KNiF₃ is an insulator. Its gap is approximately 6.2 eV. Ne's gap is 21.58 eV.